In the laboratory, LiCl (Fm-3m, NaCl structure, 350 K) shows a static permittivity of 12.